Fe3C (Pnma, cementite, D0_11) | lab-measured | Curie-Weiss temperature 506 K
Tm3Al2 | lab-measured | Curie-Weiss temperature -10 K
YbAu3 (Pmmn, polycrystal, TiCu3 type, Curie-Weiss fit 200-300 K) | lab-measured | Curie-Weiss temperature 34 K
NiS2 (Pa-3, vaesite, fit to 90-435 K data) | lab-measured | Curie-Weiss temperature -1020 K
GdMn12 (I4/mmm, ThMn12 type, from data above the Neel temperature) | lab-measured | Curie-Weiss temperature -80 K
PrIr4B4 (P42/n, NdCo4B4 type) | lab-measured | Curie-Weiss temperature -18 K
Mn5Ga7 (273 to 688 K) | lab-measured | Curie-Weiss temperature -127 K
Nd2(SO4)3(H2O)8 | lab-measured | Curie-Weiss temperature -44 K
Mn0.02Ag0.98 (approximate, spin-glass alloy) | lab-measured | Curie-Weiss temperature 2 K
Mn0.0103Cu0.9897 (slow-cooled solid solution) | lab-measured | Curie-Weiss temperature 3.8 K
UBe13 | lab-measured | Curie-Weiss temperature -70 K
CeAl2 (Fd-3m, MgCu2 type) | lab-measured | Curie-Weiss temperature -33 K
NdCrO3 | lab-measured | Curie-Weiss temperature -292 K
Tb(Ni0.6Co0.4)2B2C | lab-measured | Curie-Weiss temperature 16 K
NiF2 (fit above 75 K) | lab-measured | Curie-Weiss temperature -97 K
YbMn6Ge6 | lab-measured | Curie-Weiss temperature 449 K